According to lab measurements, PdBe5 (related to Cu2Mg type (C15)) has a unit cell of a = 5.98 Å.